{"formula": "HF (solid, solid at melting point, 189.6 K)", "source": "measured", "density [g/cm³]": 1.653}
{"formula": "Na2BiMn2V3O12 (Ia-3d, garnet)", "source": "measured", "density [g/cm³]": 4.658}
{"formula": "KCl0.923Br0.077 (Fm-3m, rock salt, X-ray density, 298 K)", "source": "measured", "density [g/cm³]": 2.04}
{"formula": "Fe0.91Si0.09 (cubic, 298 K)", "source": "measured", "density [g/cm³]": 7.601}
{"formula": "Cu (polycrystal, oxygen-free high-conductivity, annealed)", "source": "measured", "density [g/cm³]": 8.94}
{"formula": "Th (α (fcc))", "source": "measured", "density [g/cm³]": 11.66}
{"formula": "Ca2Fe2(PO4)3(OH)(H2O)7 (calcioferrite)", "source": "measured", "density [g/cm³]": 2.53}
{"formula": "As2O5 (amorphous, 298 K)", "source": "measured", "density [g/cm³]": 4.32}
{"formula": "GeSe2 (orthorhombic)", "source": "measured", "density [g/cm³]": 4.345}
{"formula": "SiO2 (α-tridymite (high-temperature, hexagonal), 436 K)", "source": "measured", "density [g/cm³]": 2.228}
{"formula": "Cu (nominal value, 300 K)", "source": "measured", "density [g/cm³]": 8.9}
{"formula": "HoSF (P4/nmm, tetragonal PbFCl type)", "source": "measured", "density [g/cm³]": 7.46}
{"formula": "LuYSiO5 (Ce-doped)", "source": "measured", "density [g/cm³]": 6}
{"formula": "Nd (β, higher allotrope, not at 20 C)", "source": "measured", "density [g/cm³]": 6.8}
{"formula": "Au (specific gravity relative to water)", "source": "measured", "density [g/cm³]": 19.36}
{"formula": "SnO2 (cassiterite, specific gravity)", "source": "measured", "density [g/cm³]": 7}
{"formula": "Ag1.55Cu0.45S (jalpaite, tetragonal (III), 298 K)", "source": "measured", "density [g/cm³]": 6.8455}
{"formula": "CuS (covellite, specific gravity of mineral)", "source": "measured", "density [g/cm³]": 4.6}
{"formula": "N2 (solid, solid nitrogen)", "source": "measured", "density [g/cm³]": 1.03}
{"formula": "U3O8 (α, orthorhombic)", "source": "measured", "density [g/cm³]": 8.4}
{"formula": "AlN (ceramic, substrate ceramic, apparent density)", "source": "measured", "density [g/cm³]": 3.3}
{"formula": "Mn2P", "source": "measured", "density [g/cm³]": 6.333}
{"formula": "W2N (cubic, 298 K)", "source": "measured", "density [g/cm³]": 17.8}
{"formula": "FeSi (fersilicite, calculated from unit cell)", "source": "measured", "density [g/cm³]": 6.18}
{"formula": "NH4HCO3 (specific gravity 60/60 F, 289 K)", "source": "measured", "density [g/cm³]": 1.58}
{"formula": "Pb9As4S15 (gratonite, rhombohedral, calculated from X-ray cell)", "source": "measured", "density [g/cm³]": 6.18}
{"formula": "Al (173.2 K)", "source": "measured", "density [g/cm³]": 2.7187}
{"formula": "CsICl2 (trigonal)", "source": "measured", "density [g/cm³]": 3.86}
{"formula": "Y2SiO5 (Ce-doped scintillator)", "source": "measured", "density [g/cm³]": 4.45}
{"formula": "CuTlSe2 (I-42d, chalcopyrite)", "source": "measured", "density [g/cm³]": 7.08}
{"formula": "Re (293 K)", "source": "measured", "density [g/cm³]": 21.03}
{"formula": "ZnO2 (Pa-3)", "source": "measured", "density [g/cm³]": 5.5}